Measured properties

Measurements on H2O (ice, microwave, centimetre wavelengths, 263 K) yield an extinction coefficient of 0.00079.
By experiment, one obtains for SiO (at 633 nm) an extinction coefficient of 0.01.